## TiC (ceramic, 96% dense)
Experimental results
transverse speed of sound: 6.1 km/s

## Ag
Experimental results
transverse speed of sound: 1.7 km/s

## MgO (Fm-3m, periclase)
Experimental results
transverse speed of sound: 6 km/s

## Si
Experimental results
transverse speed of sound: 5.5 km/s

## Th (cubic, polarised along [1-10], along [110], 298 K)
Experimental results
transverse speed of sound: 1.1 km/s

## Al2O3 (sapphire)
Experimental results
transverse speed of sound: 6 km/s

## Tl3VS4 (cubic, polarised along [1-10], along [110], 298 K)
Experimental results
transverse speed of sound: 1.6 km/s

## Mg (drawn, annealed)
Experimental results
transverse speed of sound: 3 km/s

## Fe2.22Mg0.39Ca0.21Mn0.18Al2Si3O12 (Ia-3d, polycrystal, garnet, Hill average from single-crystal data)
Experimental results
transverse speed of sound: 4.7 km/s

## Fe2SiO4 (Pnma, fayalite, Voigt-Reuss-Hill average, 298 K)
Experimental results
transverse speed of sound: 3.5 km/s

## NaClO3 (polarised along [1-10], along [110], 293 K)
Experimental results
transverse speed of sound: 2.7 km/s

## LiNbO3 (3m, along [001])
Experimental results
transverse speed of sound: 3.6 km/s

## Be
Experimental results
transverse speed of sound: 8.7 km/s

## Mg1.4Fe0.6SiO4 (Pnma, olivine, 298 K)
Experimental results
transverse speed of sound: 4.5 km/s

## Ca3Al2(SiO4)3 (Ia-3d, grossular garnet, isotropic average from elastic moduli, 300 K)
Experimental results
transverse speed of sound: 5.5 km/s

## CaMgSi2O6 (diopside, fastest shear wave, along [011])
Experimental results
transverse speed of sound: 4.8 km/s

## Te (along [010], 293 K)
Experimental results
transverse speed of sound: 1.5 km/s

## Mg0.85Fe0.15SiO3 (orthopyroxene, displacement along [001], along [100])
Experimental results
transverse speed of sound: 4.8 km/s